Measured properties

- CoK2(SO4)2(H2O)6: magnetic order (experimental) antiferromagnetic